Values from experiment

Q: What unit cell has been measured for ZnS (F-43m, sphalerite)?
A: a = 5.404 Å.

Q: What unit cell has been measured for MnSi1.7361 (Nowotny chimney-ladder, incommensurate, 298 K)?
A: a = 5.527 Å.